{"formula": "Ti (α, for Mn, in the basal plane, 878 to 1135 K)", "source": "measured", "activation energy of diffusion [kJ/mol]": 160.5}
{"formula": "Al0.6873Zn0.3127 (polycrystal, for Zn, 585 to 782 K)", "source": "measured", "activation energy of diffusion [kJ/mol]": 105.67}
{"formula": "Fe (α, for Cu)", "source": "measured", "activation energy of diffusion [kJ/mol]": 244}
{"formula": "FeTiO3 (ilmenite, implanted gas, for Ne, 1273 K)", "source": "measured", "activation energy of diffusion [kJ/mol]": 63}
{"formula": "Ni (polycrystal, for Ni, 1258 to 1578 K)", "source": "measured", "activation energy of diffusion [kJ/mol]": 290}
{"formula": "ZrSiO4 (I41/amd, zircon, for Pb)", "source": "measured", "activation energy of diffusion [kJ/mol]": 550}
{"formula": "Tl (Im-3m, β, bcc (A2), for Tl, 513 to 548 K)", "source": "measured", "activation energy of diffusion [kJ/mol]": 83.7}
{"formula": "Pt (self-diffusion via vacancies, approximate value, for Pt)", "source": "measured", "activation energy of diffusion [kJ/mol]": 285}
{"formula": "NbNi3 (for Nb, 1543 to 1623 K)", "source": "measured", "activation energy of diffusion [kJ/mol]": 448}
{"formula": "Th (polycrystal, β, for Fe, 1613 to 1898 K)", "source": "measured", "activation energy of diffusion [kJ/mol]": 71.6}
{"formula": "Al (for Fe, 723 to 924 K)", "source": "measured", "activation energy of diffusion [kJ/mol]": 221}
{"formula": "Ti (α, for Ni, in the basal plane, 877 to 1100 K)", "source": "measured", "activation energy of diffusion [kJ/mol]": 137.2}
{"formula": "Fe3Al (A2/B2, approximate composition, for Cr)", "source": "measured", "activation energy of diffusion [kJ/mol]": 233}
{"formula": "Nb (polycrystal, for Ni, 1261 to 1519 K)", "source": "measured", "activation energy of diffusion [kJ/mol]": 336.6}
{"formula": "Fe (for Au)", "source": "measured", "activation energy of diffusion [kJ/mol]": 227}
{"formula": "Al2O3 (sapphire, during microwave heating (28 GHz), not ordinary thermal diffusion, for O)", "source": "measured", "activation energy of diffusion [kJ/mol]": 410}